Values from experiment

In the laboratory, BaSm5Al3Si9N20O (trigonal, calculated from lattice parameters, 200 K) shows a density of 5.236 g/cm³. According to lab measurements, Ta (bcc, 293 K) has a density of 16.6 g/cm³. According to lab measurements, Ag3AsS3 (R3c, proustite, 298 K) has a density of 5.59 g/cm³. In the laboratory, PbF2 (Fm-3m, fluorite, X-ray density, 300 K) shows a density of 7.79 g/cm³. According to lab measurements, K3NaFeCl6 (rinneite) has a density of 2.3 g/cm³. In the laboratory, Co3O4 (spinel) shows a density of 6.07 g/cm³. In the laboratory, U6Mn (theoretical density) shows a density of 17.4 g/cm³. In the laboratory, Mg1.6Fe0.4SiO4 (Pnma, olivine, printed as specific gravity) shows a density of 3.4 g/cm³.